| formula | monoclinic angle β [°], measured |
|---|---|
| Sr2MgMoO6 (powder, monoclinic double perovskite, oxygen content 6-delta, delta not stated; long axis is b, 298 K) | 89.622 |
| FeSO4(H2O) (szomolnokite) | 115.85 |
| K2NaZnB5O10 (monoclinic) | 99.39 |
| K0.10MoO2 (polycrystal, monoclinic MoO2 type, nominal K content, oxygen-deficient (delta unspecified)) | 120.93 |